Measured properties

Task: give the experimental result for Co3Ti (interdiffusion, 21 at% Ti, for Co-Ti, 1173 to 1413 K).
Answer: diffusion prefactor D0 0.053 cm²/s

Task: give the experimental result for Si (intrinsic, neutral-vacancy term, for P).
Answer: diffusion prefactor D0 3.9 cm²/s

Task: give the experimental result for Cu2S (for Cu).
Answer: diffusion prefactor D0 0.0081 cm²/s

Q: What diffusion prefactor D0 has been measured for Ni0.8Cr0.2 (for Ni)?
A: 1.6 cm²/s.